Reported measurements

| compound | electron mass [m_e], measured |
|---|---|
| Si (density-of-states) | 1.1 |
| SiC (P63mc, 4H, density-of-states, all three valleys) | 0.77 |
| GaAs (F-43m, zincblende, Gamma minimum, 1.6 K) | 0.0662 |
| ZnSe (zincblende, density-of-states) | 0.17 |
| AgBr (polaron) | 0.287 |
| Bi0.886Sb0.114 (n-type, maximum cyclotron mass for B in C2 plane) | 0.034 |
| ZnS (300 K) | 0.28 |
| CdS (apparent polaron cyclotron mass, H perpendicular to c, photon energy 0.206 meV, 1.7 K) | 0.17 |